Values from experiment

Experiment gives CaMgSi2O6 (at 589 nm, diopside, greatest principal value) a refractive index of 1.699. Experiment gives CaBe2(PO4)2 (Pmmm, at 589 nm, hurlbutite, greatest principal value) a refractive index of 1.604. Experiment gives Nb2O5 (film, plasma-grown oxide on Nb) a refractive index of 2. Experiment gives Be3Al2Si6O18 (at 589 nm, beryl, greenish crystal, in the basal plane) a refractive index of 1.5764. Experiments find that C (Fd-3m, at 486.1 nm, diamond, 293 K) has a refractive index of 2.4408. Experiment gives SiO2 (amorphous, film, CO2-laser CVD at 250 C, 1.5 Torr silane) a refractive index of 1.459. Experiment gives Ag (film, at 1500 nm, indicative, varies with preparation) a refractive index of 0.305. Experiments find that ZnS (at 550 nm, wavelength approximate) has a refractive index of 2.32. Experiment gives MgAl2O4 (Fd-3m, at 589.3 nm, spinel) a refractive index of 1.718. Experiments find that ZnS (at 450 nm, cubic, -43m) has a refractive index of 2.471. Experiments find that CaMnSi2O6 (at 589 nm, johannsenite, middle principal value) has a refractive index of 1.719. Experiments find that Si (at 495.9 nm) has a refractive index of 4.32.